Experiments find that AlP (298.15 K) has a heat capacity of 42.04 J/(mol K).
Experiment gives Mn (γ, tetragonal, stabilized at room temperature, 298 K) a heat capacity of 27.6 J/(mol K).
Experiment gives UO2 (297 K) a heat capacity of 69 J/(mol K).
Experiments find that Ca (Fm-3m, fcc, 298 K) has a heat capacity of 26.1 J/(mol K).
Experiment gives Cr (bcc, 273 to 373 K) a heat capacity of 22.6 J/(mol K).
Experiments find that InAs (F-43m, zincblende) has a heat capacity of 47.4 J/(mol K).
Experiment gives ZnS (α) a heat capacity of 46.02 J/(mol K).
Experiment gives Fe (298 K) a heat capacity of 25.14 J/(mol K).
Experiments find that SiO2 (coesite, 298 K) has a heat capacity of 45.46 J/(mol K).
Experiment gives Al2TiO5 (ceramic, 298 K) a heat capacity of 130 J/(mol K).
Experiment gives Cd (293 K) a heat capacity of 26.4 J/(mol K).
Experiment gives Fe2O3 (hematite) a heat capacity of 109.9 J/(mol K).
Experiment gives Al6Si2O13 (ceramic, mullite, 300 K) a heat capacity of 327 J/(mol K).
Experiments find that Al2O3 (ceramic, 99.5% purity) has a heat capacity of 79.5 J/(mol K).
Experiment gives Al a heat capacity of 24.62 J/(mol K).
Experiment gives In2O3 (298 K) a heat capacity of 100.4 J/(mol K).
Experiments find that Bi2S3 (Pnma, 298 K) has a heat capacity of 122.1 J/(mol K).
Experiments find that Cu (single value tabulated for 0-600 C) has a heat capacity of 24.1 J/(mol K).
Experiment gives As a heat capacity of 26 J/(mol K).
Experiment gives Hg2SO4 (298 K) a heat capacity of 132 J/(mol K).
Experiments find that AlN has a heat capacity of 29.2 J/(mol K).
Experiments find that Be (293 K) has a heat capacity of 15.84 J/(mol K).
Experiments find that BeO (ceramic, hexagonal, 99.5% pure) has a heat capacity of 25.8 J/(mol K).
Experiments find that Sn (mean over 0 to 100 °C, 273 to 373 K) has a heat capacity of 27.3 J/(mol K).
Experiment gives Ti3O5 (A (low-temperature solid), 298 K) a heat capacity of 154.73 J/(mol K).
Experiments find that KAl(SO4)2 (296.5 K) has a heat capacity of 192.4 J/(mol K).
Experiment gives Sn (298 K) a heat capacity of 27.13 J/(mol K).
Experiment gives C (Fd-3m, diamond, 298 K) a heat capacity of 6 J/(mol K).
Experiment gives TiC (corrected for impurities, 294.9 K) a heat capacity of 33.4 J/(mol K).
Experiment gives MgO (298 K) a heat capacity of 34.2 J/(mol K).
Experiment gives Pd (mean over range, 273 to 373 K) a heat capacity of 25.5 J/(mol K).
Experiment gives Bi (293 K) a heat capacity of 25.8 J/(mol K).